Values from experiment

SiO2 (quartz) by measurement -> piezoelectric coefficient d26 -4.5 pC/N